Experimental results

## Sr0.6Ba0.4Nb2O6
Experimental results
density: 5.2 g/cm³

## LuGaO3
Experimental results
density: 8.8 g/cm³

## UAl3 (Pm-3m, AuCu3 type)
Experimental results
density: 6.8 g/cm³

## NaSbSe2 (Fm-3m, β, NaCl type, high-temperature modification)
Experimental results
density: 4.73 g/cm³

## NaNO3 (R-3c, nitronatrite)
Experimental results
density: 2.27 g/cm³

## CuTeO3(H2O)2 (P212121, teineite)
Experimental results
density: 3.864 g/cm³

## TlTbTe2 (monoclinic)
Experimental results
density: 7.37 g/cm³

## K5Mo(CN)7(H2O) (P1)
Experimental results
density: 2.12 g/cm³

## Pb5(VO4)3Cl (vanadinite)
Experimental results
density: 7 g/cm³

## NaB5O8(H2O)5 (sborgite, specific gravity)
Experimental results
density: 1.71 g/cm³

## YAlO3 (doped with 0.7% Ce)
Experimental results
density: 5.35 g/cm³

## CoO (Fm-3m, NaCl type)
Experimental results
density: 6.46 g/cm³

## Re (293 K)
Experimental results
density: 21.04 g/cm³

## Al2Te3
Experimental results
density: 4.54 g/cm³

## La5Si4
Experimental results
density: 5.372 g/cm³

## BaCO3 (witherite, specific gravity of natural mineral)
Experimental results
density: 4.31 g/cm³